Values from experiment

[lab-measured] Fe (intrinsic value): saturation magnetisation = 2.154 T
[lab-measured] Co75Ni19P6 (film, electroless deposited recording film): saturation magnetisation = 1.01 T
[lab-measured] Fe80B20 (amorphous, as-quenched ribbon, given as induction, 300 K): saturation magnetisation = 1.6 T
[lab-measured] Co0.4Fe0.6: saturation magnetisation = 2.4 T